Experimental results

| composition | thermal conductivity [W/(m K)], measured |
|---|---|
| CaB6 (293 K) | 39.3 |
| Si3N4 (ceramic, gas-pressure sintered 1900 °C 48 h, Yb2O3 + MgSiN2 additives, 298 K) | 142 |
| CaAl12O19 (P63/mmc, magnetoplumbite, 1573 K) | 4 |
| ZnSe (cubic, 500 K) | 8 |
| Al6Si2O13 (ceramic, mullite, dense ceramic, 873 K) | 4.31 |
| Mo (1273 K) | 98.9 |
| ZrSi2 (293 K) | 15.6 |
| Ti (293 K) | 15 |
| Al2O3 (corundum, along c, 298 K) | 34.9 |
| Ti (solid at melting point) | 31 |
| Sc (solid at melting point, 1814 K) | 24.5 |
| BeO (ceramic, 99.5% BeO, 323 K) | 270 |
| Al2O3 (sapphire, along c, 366 K) | 27.7 |
| UN (average over the temperature range, 473 to 1273 K) | 21 |
| Ir (298 K) | 150 |
| SiC (CVD material) | 200 |